Laboratory data

formula & method & unit cell \\
\hline
Ca3N2 (Ia-3, α (D5_3), high-temperature modification) & experiment & a = 11.4 Å \\
BiOI (P4/nmm, PbFCl type, 298 K) & experiment & a = 3.994 Å, c = 9.149 Å \\